Laboratory data

- Ho2O3 (4p1/2, for Ho): core-level binding energy (experimental) 343 eV
- CuFeS2 (chalcopyrite, Cu 2p, unleached porphyry-type ore mineral, for Cu): core-level binding energy (experimental) 933.2 eV
- La0.8K0.2Cu0.2Mn0.8O3 (powder, La 3d5/2, for La): core-level binding energy (experimental) 834.5 eV
- Cu2O (Cu 2p3/2, for Cu): core-level binding energy (experimental) 932.5 eV
- K3Mn(CN)6 (2p1/2, for Mn): core-level binding energy (experimental) 653 eV
- Yb2(WO4)3 (4d5/2, for Yb): core-level binding energy (experimental) 188 eV
- Rh (3s, for Rh): core-level binding energy (experimental) 628.1 eV
- Cs (4p1/2, for Cs): core-level binding energy (experimental) 172 eV
- NaNO2 (1s, for N): core-level binding energy (experimental) 403.8 eV
- Fe (2p3/2, for Fe): core-level binding energy (experimental) 706.7 eV
- Cd (4d5/2, for Cd): core-level binding energy (experimental) 10.7 eV
- Cr (3p, for Cr): core-level binding energy (experimental) 43 eV
- CoO (2p3/2, for Co): core-level binding energy (experimental) 780.5 eV
- Na2Al2O4 (1s, for O): core-level binding energy (experimental) 530.2 eV
- Fe (2p3/2, ion etched, for Fe): core-level binding energy (experimental) 706.9 eV
- W2N (film, fcc, 4f5/2, in W-Si-N film with 2.6 at.% Si, for W): core-level binding energy (experimental) 34.9 eV